Reported measurements

Q: What resistivity has been measured for Ta (annealed, gas-free, 273 K)?
A: 13.6 μΩ cm.

Task: give the experimental result for RuO2 (P42/mnm, rutile).
Answer: resistivity 50 μΩ cm